Reported measurements

W ((110) face, for N2) was studied experimentally, and its heat of adsorption equals 25 kJ/mol.
As measured, MgO (film, (100) face, first 2-4% of a monolayer, thin film on Mo(100), for Cu, 298 K) is found to have a heat of adsorption of 240 kJ/mol.
As measured, Pd ((100) face, initial heat, reversible adsorption, for C2H4, 300 K) is found to have a heat of adsorption of 73 kJ/mol.
As measured, C (graphite, monolayer binding energy on HOPG, for Xe) is found to have a heat of adsorption of 23 kJ/mol.